Reported measurements

Experiment gives Pb3(CO3)2(OH)2 (pigment, average over directions, visible light) a refractive index of 2. Experiments find that ZnS (P63mc, at 589 nm, wurtzite, mineral) has a refractive index of 2.35. Experiments find that Ce(SO4)2(H2O)4 (orange form, least principal value) has a refractive index of 1.64. Experiments find that CsI (at 589 nm, 8-coordinated Cs) has a refractive index of 1.788. Experiments find that HIO3 (at 580 nm, α, middle principal value, 293 K) has a refractive index of 1.9712. Experiment gives TiO2 (P42/mnm, rutile, average) a refractive index of 2.76. Experiment gives MgO (at 5000 nm, Irtran 5) a refractive index of 1.637. Experiments find that Ca5Pb9MnSi9O33 (at 589 nm, ganomalite, in the basal plane) has a refractive index of 1.91. Experiment gives SiO2 (at 589 nm, α-tridymite, middle principal value) a refractive index of 1.47. Experiments find that Ca(OH)2 (at 589 nm, least principal value) has a refractive index of 1.55. Experiment gives PbMoO4 (at 589 nm, wulfenite, greatest principal value) a refractive index of 2.4. Experiments find that KAlSi3O8 (C2/m, at 589 nm, sanidine, least principal value) has a refractive index of 1.521. Experiments find that BaF2 (at 632 nm) has a refractive index of 1.47. Experiments find that Mn2(OH)3Cl (Pnma, at 589 nm, kempite, middle principal value) has a refractive index of 1.695. Experiment gives Bi3O(AsO4)2OH (at 589 nm, middle principal value) a refractive index of 2.16. Experiments find that BaSO4 (Pnma, at 480 nm, baryte, greatest principal value, 292 K) has a refractive index of 1.6554. Experiments find that Co (at 729 nm, in the basal plane) has a refractive index of 2.83. Experiment gives CdSe (at 10000 nm, hexagonal, 6mm, along c) a refractive index of 2.452. Experiments find that GaSb (at 3500 nm) has a refractive index of 3.819. Experiment gives Mg2SiO4 (at 589 nm, forsterite, least principal value) a refractive index of 1.64. Experiment gives CdS (at 575 nm, along c) a refractive index of 2.545. Experiment gives Fe2O3 (R-3c, at 719 nm, hematite, in the basal plane) a refractive index of 2.949. Experiment gives SiO2 (at 589 nm, quartz, mean of the principal indices) a refractive index of 1.547. Experiment gives NaCl (Fm-3m, at 74000 nm, rock salt) a refractive index of 3.52. Experiments find that Al2O3 (R-3c, at 589 nm, corundum, Cr-doped (synthetic ruby), flux-grown, with flux inclusions, least principal value) has a refractive index of 1.76. Experiments find that NaI (Tl-activated, 298 K) has a refractive index of 1.85. Experiments find that Ca2Zn0.5Mg0.5(AsO4)2(H2O)2 (at 589 nm, gaitite, greatest principal value) has a refractive index of 1.727. Experiments find that FeO(OH) (at 589 nm, goethite, greatest principal value) has a refractive index of 2.457. Experiments find that Nb0.67Ti0.33 (at 1000 nm, annealed 1200 C) has a refractive index of 2.06. Experiments find that LiNbO3 (at 3391.3 nm, grown from congruent melt, Li/Nb = 0.946, in the basal plane, 293 K) has a refractive index of 2.1451. Experiment gives HgTe (at 589 nm) a refractive index of 3.753. Experiments find that SiO2 (amorphous, at 632.8 nm, stress-free silica) has a refractive index of 1.46.